Experimental results

Si3N4 (ceramic, hot-pressed, 1000 K) | experimental | thermal conductivity 16 W/(m K)
Y2O3 (ceramic, approximate typical value, dense, fine-grained, 1273 K) | experimental | thermal conductivity 3 W/(m K)
Nb (373 K) | experimental | thermal conductivity 54.4 W/(m K)
ThO2 (ceramic, dense, fine-grained, typical value, 298 K) | experimental | thermal conductivity 14 W/(m K)
Be (smoothed by polynomial fit in temperature, 298 K) | experimental | thermal conductivity 199.66 W/(m K)
MoSi2 (tetragonal, 298 K) | experimental | thermal conductivity 65 W/(m K)
Fe (293 K) | experimental | thermal conductivity 75.36 W/(m K)
Cu (Fm-3m, fcc, 298 K) | experimental | thermal conductivity 398 W/(m K)
Al (99% pure, 173 K) | experimental | thermal conductivity 209 W/(m K)
CoAs3 (Im-3, polycrystal, 5.7e+17 carriers per cm³, skutterudite, total, p-type, hot-pressed, 99.6% dense, 298 K) | experimental | thermal conductivity 12.5 W/(m K)
BN (hexagonal, bulk, boron-10 isotopically enriched, in the basal plane) | experimental | thermal conductivity 585 W/(m K)
Tc (P63/mmc, hcp, 298 K) | experimental | thermal conductivity 50.2 W/(m K)
Ti2SC (lattice part, Wiedemann-Franz electronic part subtracted, 298 K) | experimental | thermal conductivity 30 W/(m K)
HfN (cubic, 1273 K) | experimental | thermal conductivity 15.6 W/(m K)
Al2O3 (ceramic, 99.7% Al2O3, manufacturer's value, 293 to 373 K) | experimental | thermal conductivity 21 W/(m K)
Sn0.8Sb0.2Se (polycrystal, total, nanostructured arc-melted pellet, 298 K) | experimental | thermal conductivity 0.7 W/(m K)